Values from experiment

When In2O3 (indirect forbidden transition; vapor-grown crystal, probably oxygen deficient, optical absorption) is measured, the optical gap is 2.62 eV.

Researchers measured ZnO (film, 0.5% Ti-doped, sol-gel, annealed at 400 C in air) and found that its optical gap is 3.35 eV.

When CdS (intrinsic absorption edge, 298 K) is measured, the optical gap is 2.41 eV.

When V2O5 (orthorhombic, E parallel c, extrapolated to 0 K, along c, 0 K) is measured, the optical gap is 2.49 eV.

When Si (amorphous, film, hydrogenated (a-Si:H), solar-cell material) is measured, the optical gap is 1.75 eV.

Researchers measured WO3 (film, sol-gel, crystallized, highest annealing temperature (500 C), UV spectrophotometry) and found that its optical gap is 3.3 eV.

When P (monolayer, black phosphorus, PL peak, exciton emission, on SiO2/Si, photoluminescence, 263 K) is measured, the optical gap is 1.75 eV.

When GaAs (from absorption threshold wavelength, 300 K) is measured, the optical gap is 1.35 eV.

Researchers measured CuCrO2 (film, delafossite, Zn-doped) and found that its optical gap is 3.05 eV.

When As2S3 (amorphous, Tauc gap, bulk glass, approximate) is measured, the optical gap is 2.4 eV.

Researchers measured In2O3 (film, cubic, doped with 3 at.% Mo, direct allowed, degenerate n-type, optical absorption) and found that its optical gap is 3.68 eV.

Researchers measured WO3 (film, monoclinic, nanocrystalline, grains 60-70 nm, as deposited at 573 K, optical transmittance) and found that its optical gap is 3.46 eV.

When CdO (film, 0.3 M% Cr-doped, SILAR-grown) is measured, the optical gap is 2.78 eV.

When AgI (film, α, absorption edge, approximate, optical absorption, 434 K) is measured, the optical gap is 2.5 eV.

When B (R-3m, beta-rhombohedral, optical absorption edge) is measured, the optical gap is 1.56 eV.

When Zn5In2S8 (powder, hexagonal, Kubelka-Munk, exponent 1/2 plot; nanosheet microspheres, diffuse reflectance) is measured, the optical gap is 2.88 eV.